Values from experiment

Task: give the experimental result for Ba(Sc0.67U0.33)O3 (perovskite, from unit-cell volume).
Answer: density 6.38 g/cm³

Task: give the experimental result for CuI (F-43m, marshite, sphalerite type, 299 K).
Answer: density 5.71 g/cm³

Task: give the experimental result for KBr (solid at melting point, 1007 K).
Answer: density 2.49 g/cm³

Q: What density has been measured for Ca3Al2(SiO4)3 (Ia-3d, grossular, specific gravity)?
A: 3.6 g/cm³.

Task: give the experimental result for Yb (bcc, high-temperature phase, stable above 798 C).
Answer: density 6.54 g/cm³

Q: What density has been measured for ZnO (zincite, 293 K)?
A: 5.7036 g/cm³.

Q: What density has been measured for Sb2O4 (cervantite)?
A: 6.5 g/cm³.

Task: give the experimental result for Sn (gray, diamond, 293 K).
Answer: density 5.75 g/cm³

Task: give the experimental result for FePO4 (Cmcm, ε, orthorhombic, CrVO4 type, average of several determinations, 298 K).
Answer: density 3.86 g/cm³

Task: give the experimental result for Ce2C3.
Answer: density 6.948 g/cm³

Task: give the experimental result for PdHg (P4/mmm, potarite, measured on natural mineral).
Answer: density 14.88 g/cm³

Task: give the experimental result for Zn(NH2)2 (powder, amorphous, 298 K).
Answer: density 2.13 g/cm³

Task: give the experimental result for Fe (native iron, cubic).
Answer: density 7.88 g/cm³

Q: What density has been measured for CuGaS2 (I-42d, gallite)?
A: 4.2 g/cm³.

Q: What density has been measured for Al(OH)3 (bayerite, 298 K)?
A: 2.53 g/cm³.

Q: What density has been measured for ScCl3 (rhombohedral, 298 K)?
A: 2.39 g/cm³.

Task: give the experimental result for NbN (Fm-3m, NaCl type).
Answer: density 8.4 g/cm³

Task: give the experimental result for Tl4SnSe4 (monoclinic, calculated from X-ray cell).
Answer: density 7.56 g/cm³

Q: What density has been measured for P (white, cubic, 293 K)?
A: 1.83 g/cm³.

Task: give the experimental result for Fe2SiO4 (fayalite (olivine), 298 K).
Answer: density 4.38 g/cm³

Q: What density has been measured for Fe3Se4 (C2/m, powder, monoclinic, pseudo NiAs type, X-ray density from cell, 372 K)?
A: 6.48 g/cm³.

Task: give the experimental result for BaSiF6 (R-3m).
Answer: density 4.279 g/cm³

Q: What density has been measured for Cr2O3 (eskolaite, 298 K)?
A: 5.21 g/cm³.

Q: What density has been measured for CuCl?
A: 4.1 g/cm³.